The band-gap energy is 0 eV for PdMn and 1.7 eV for ZnMn2O4.